Experimental results

[experimental] Ge (at 8000 nm, 298 K): refractive index = 4.0054
[experimental] Ca2Al2SiO7 (at 589 nm, gehlenite, least principal value): refractive index = 1.658
[experimental] K2Al2(SO4)4 (at 589 nm, hexagonal, approximate, along c): refractive index = 1.533
[experimental] Al2(OH)3AsO4(H2O)3 (at 589 nm, least principal value): refractive index = 1.54
[experimental] MnFe2(PO4)2(OH)2(H2O)8 (at 589 nm, laueite, greatest principal value): refractive index = 1.682
[experimental] CaHAsO4(H2O)2 (at 589 nm, pharmacolite, single listed index): refractive index = 1.589
[experimental] MnCO3 (at 589 nm, rhodochrosite, greatest principal value): refractive index = 1.816
[experimental] (CaO)4(Al2O3)(H2O)19 (at 589 nm, α1, in the basal plane): refractive index = 1.5
[experimental] GaAs (at 275.4 nm, intrinsic, 298 K): refractive index = 3.913
[experimental] Mg3Nd2(NO3)12(H2O)24 (at 589 nm, greatest principal value): refractive index = 1.5266
[experimental] Al2(PO4)(OH)3(H2O) (at 589 nm, senegalite, least principal value): refractive index = 1.562
[experimental] (NH4)3HfF7 (at 589 nm): refractive index = 1.426
[experimental] Sb2S3 (amorphous, at 800 nm): refractive index = 2.943
[experimental] LiB3O5 (Pna21, at 253.7 nm, least principal value): refractive index = 1.6335
[experimental] KF (at 589 nm, 298 K): refractive index = 1.352
[experimental] GaAs (at 5000 nm, 300 K): refractive index = 3.298